Experiment gives Li (enthalpy of atomization) a cohesive energy of 161 kJ/mol.
Experiment gives Au (atomization enthalpy at 25 C, 298 K) a cohesive energy of 368.2 kJ/mol.
Experiment gives Tl (enthalpy of atomisation at 298 K, not 0 K, 298 K) a cohesive energy of 182.21 kJ/mol.
Experiment gives Ge a cohesive energy of 377 kJ/mol.
Experiment gives K (standard enthalpy of atomization at 298 K, 298 K) a cohesive energy of 89 kJ/mol.
Experiment gives Kr (solid, sublimation enthalpy) a cohesive energy of 11.2 kJ/mol.
Experiments find that Tl (standard enthalpy of atomization at 25 C, most stable form, 298 K) has a cohesive energy of 181 kJ/mol.
Experiment gives Pd (enthalpy of atomization at 298 K, 298 K) a cohesive energy of 377 kJ/mol.
Experiments find that Cr (enthalpy of atomisation at 298 K, not 0 K, 298 K) has a cohesive energy of 398 kJ/mol.
Experiments find that Th (Fm-3m, α, A1 (fcc), enthalpy of sublimation at 298 K, 298 K) has a cohesive energy of 575.3 kJ/mol.
Experiment gives Sr (enthalpy of atomization at 298 K, 298 K) a cohesive energy of 164.4 kJ/mol.
Experiments find that Ru (atomisation enthalpy at 25 C, 298 K) has a cohesive energy of 650.1 kJ/mol.
Experiments find that Cu (enthalpy of atomisation at 298.15 K, 298 K) has a cohesive energy of 338.5 kJ/mol.
Experiment gives Te (standard atomization enthalpy) a cohesive energy of 199 kJ/mol.
Experiment gives Rb (Im-3m, bcc, standard enthalpy of atomization at 298 K, 298 K) a cohesive energy of 81 kJ/mol.
Experiment gives FeO (internal energy at 298 K, from thermochemical data, 298 K) a cohesive energy of 933 kJ/mol.
Experiments find that Mo (enthalpy of atomization at room temperature, 298 K) has a cohesive energy of 659 kJ/mol.
Experiment gives Be (P63/mmc, hcp, atomisation enthalpy at 298 K, 298 K) a cohesive energy of 325.9 kJ/mol.
Experiments find that Al (standard enthalpy of atomisation at 298 K, 298 K) has a cohesive energy of 326.4 kJ/mol.
Experiment gives B (sublimation enthalpy at 298 K, 298 K) a cohesive energy of 552 kJ/mol.
Experiments find that Nb (atomization enthalpy at 0 K, 0 K) has a cohesive energy of 718 kJ/mol.
Experiments find that Rb (standard enthalpy of atomization) has a cohesive energy of 86 kJ/mol.
Experiments find that K (standard sublimation enthalpy, 298 K) has a cohesive energy of 89 kJ/mol.
Experiments find that Th (enthalpy of atomisation at 298 K, not 0 K, 298 K) has a cohesive energy of 602 kJ/mol.